Values from experiment

When Al2O3 is measured, the Debye temperature is 1000 K. Researchers measured Sc (P63/mmc, hcp) and found that its Debye temperature is 360 K. When As (mostly from low-temperature calorimetry) is measured, the Debye temperature is 282 K. When Tm3Al5O12 is measured, the Debye temperature is 620 K. Researchers measured Ta (Im-3m, bcc) and found that its Debye temperature is 228 K. When B (R-3m, β-rhombohedral, 100 K) is measured, the Debye temperature is 1220 K. Researchers measured Ba (low-temperature limit, calorimetric) and found that its Debye temperature is 111 K. Researchers measured Tl (hexagonal) and found that its Debye temperature is 100 K. When Pb (low-temperature value) is measured, the Debye temperature is 105 K. When LaNi2B2C (calorimetric, 1.5 to 100 K) is measured, the Debye temperature is 495 K. When KMgF3 (Pm-3m, cubic perovskite, from room-temperature elastic constants, Hill average, elastic, 298 K) is measured, the Debye temperature is 557 K. Researchers measured (La0.925Sr0.075)2CuO4 (calorimetric) and found that its Debye temperature is 390 K. When Y (α, elastic) is measured, the Debye temperature is 250 K. When Al (Debye fit to heat capacity data, calorimetric) is measured, the Debye temperature is 390 K. Researchers measured Xe (solid, low-temperature limit, from T^3 specific heat, calorimetric) and found that its Debye temperature is 64 K. When Na (bcc, approximate, temperature dependent) is measured, the Debye temperature is 160 K.